Reported measurements

Pt (Fm-3m, fcc, monovacancy, from mono- and divacancy analysis of self-diffusion) was studied experimentally, and its vacancy migration energy equals 1.38 eV. SrF2 (Fm-3m, fluorite, for F) was studied experimentally, and its vacancy migration energy equals 0.55 eV.